Reported measurements

When Mo0.8Re0.2 (bcc) is measured, the Debye temperature is 420 K.